formula	optical gap (experimental) [eV]
ZnS (film, electrodeposited from alkaline bath, optical transmission spectra)	3.7